Laboratory data

Q: What Vickers hardness has been measured for NaCl?
A: 21.2 kgf/mm².

Q: What Vickers hardness has been measured for TiB2 (P6/mmm, C32 hexagonal)?
A: 3400 kgf/mm².

Task: give the experimental result for Al (99.5% pure, annealed).
Answer: Vickers hardness 20 kgf/mm²

Q: What Vickers hardness has been measured for Ta0.4W0.6 (polycrystal, powder metallurgy, read from smoothed curve)?
A: 560 kgf/mm².

Task: give the experimental result for Mo0.998Pt0.002 (77 K).
Answer: Vickers hardness 368 kgf/mm²

Q: What Vickers hardness has been measured for LiNbO3 ((001) face, doped with 0.02 wt% Fe, load-corrected true hardness)?
A: 750 kgf/mm².

Q: What Vickers hardness has been measured for Cu1.78S (C2/m, roxbyite, 50 g load)?
A: 83 kgf/mm².

Q: What Vickers hardness has been measured for W2C (hexagonal)?
A: 2900 kgf/mm².

Q: What Vickers hardness has been measured for Y (hcp, 10 kg load)?
A: 41 kgf/mm².

Task: give the experimental result for Pt (annealed, purity above 99.99%).
Answer: Vickers hardness 42 kgf/mm²

Task: give the experimental result for Mo (after electron beam melting).
Answer: Vickers hardness 130 kgf/mm²

Q: What Vickers hardness has been measured for (ZrO2)0.97(Y2O3)0.03 (ceramic, tetragonal, hot isostatically pressed)?
A: 1330 kgf/mm².

Q: What Vickers hardness has been measured for W ((100) face, 300 g load, grown on a Pintsch wire)?
A: 352 kgf/mm².

Task: give the experimental result for Er.
Answer: Vickers hardness 60 kgf/mm²

Task: give the experimental result for Si3N4 (hexagonal).
Answer: Vickers hardness 3200 kgf/mm²

Q: What Vickers hardness has been measured for LaB6?
A: 2000 kgf/mm².

Task: give the experimental result for CdSnAs2 (chalcopyrite, microhardness, load 0.2-0.5 N).
Answer: Vickers hardness 385 kgf/mm²

Q: What Vickers hardness has been measured for Mo (411 K)?
A: 105 kgf/mm².

Task: give the experimental result for Pt0.848Ir0.152 (polycrystal, annealed, typical value, composition converted from wt%).
Answer: Vickers hardness 130 kgf/mm²

Task: give the experimental result for Sn (film, brush-plated electrodeposit).
Answer: Vickers hardness 7 kgf/mm²

Q: What Vickers hardness has been measured for AgPb3MnSb5S12 (uchucchacuaite, 100 g load)?
A: 168 kgf/mm².

Q: What Vickers hardness has been measured for Ni (film, dull electrodeposited coating)?
A: 286 kgf/mm².

Task: give the experimental result for Pt0.8941V0.1059 (polycrystal, solution treated).
Answer: Vickers hardness 175 kgf/mm²

Task: give the experimental result for Pu0.35U0.65 (zeta).
Answer: Vickers hardness 450 kgf/mm²